Measured properties

Experiments find that Si2Te3 (P31c, hexagonal) has a unit cell of a = 7.43 Å, c = 13.47 Å. Experiments find that Mg3Pr has a unit cell of a = 7.38 Å. Experiment gives MnVO3 (MnVO3 I, triclinic distorted ilmenite, 298 K) a unit cell of a = 5.072 Å, b = 5.55 Å, c = 5.023 Å. Experiment gives H3.25Ag8.5Al11.1Si12.9O48 (zeolite A (LTA), pseudocubic subcell) a unit cell of a = 12.275 Å. Experiments find that Pb5Sb4S11 (β, orthorhombic, axis setting with c near 402 pm, b > a) has a unit cell of a = 21.29 Å, b = 23.53 Å, c = 4.019 Å. Experiments find that FeIn2S3.5Se0.5 (Fd-3m, spinel, 298 K) has a unit cell of a = 10.67 Å. Experiments find that Ru0.850Os0.093Ir0.033Cu0.024As1.928S0.015Sb0.001 (anduoite, natural mineral, microprobe composition) has a unit cell of a = 5.41 Å, b = 6.206 Å, c = 3.01 Å. Experiment gives PdSb2 (pyrite type) a unit cell of a = 6.452 Å. Experiment gives FeZnMo6S8 a unit cell of a = 9.59 Å, c = 10.28 Å. Experiment gives XeF4 (monoclinic) a unit cell of a = 5.03 Å. Experiments find that Ca3Nd(PO4)3 (I-43d, powder, eulytite) has a unit cell of a = 9.89 Å. Experiment gives Mg2Al3 (Fd-3m, δ, cubic Fd3m) a unit cell of a = 28.13 Å.